Measured properties

Ti8Mn3Ru18B8 by measurement -> magnetic order ferrimagnetic
YBa2(Cu0.984Fe0.016)3O6 (Cu(2) layers stacked with doubled c-axis magnetic cell) by measurement -> magnetic order antiferromagnetic
YbFe6Ge6 by measurement -> magnetic order antiferromagnetic
MnAu (body-centred tetragonal, c/a < 1) by measurement -> magnetic order antiferromagnetic
Hg2Ru2O7 (pyrochlore) by measurement -> magnetic order antiferromagnetic
FeOOH (α (goethite), canted spins, weak net moment) by measurement -> magnetic order antiferromagnetic
Nd0.5Ba0.5CoO3 (disordered perovskite) by measurement -> magnetic order ferromagnetic
HoPd2Ge (Pnma, Fe3C type) by measurement -> magnetic order antiferromagnetic
Ce2RhIn7.9Sn0.1 by measurement -> magnetic order antiferromagnetic
Fe (Im-3m, bcc (ferrite, α), ferrite, up to 0.02% C in solution) by measurement -> magnetic order ferromagnetic
HoRh2 (Fd-3m, C15) by measurement -> magnetic order ferromagnetic
Na2CoFeF7 (weberite) by measurement -> magnetic order ferrimagnetic
KCuF3 (polytype a) by measurement -> magnetic order antiferromagnetic
Er0.9Pr0.1 (polycrystal) by measurement -> magnetic order ferromagnetic
CeGa2 (P6/mmm, AlB2 type) by measurement -> magnetic order ferromagnetic
Ce(Pt0.7Pd0.3)6Al3 (polycrystal) by measurement -> magnetic order antiferromagnetic